{"formula": "Al2O3 (α, 300 K)", "source": "measured", "heat capacity [J/(mol K)]": 79}
{"formula": "Al (Fm-3m, fcc, 273 K)", "source": "measured", "heat capacity [J/(mol K)]": 24}
{"formula": "BaCO3 (witherite)", "source": "measured", "heat capacity [J/(mol K)]": 90}
{"formula": "I2", "source": "measured", "heat capacity [J/(mol K)]": 56}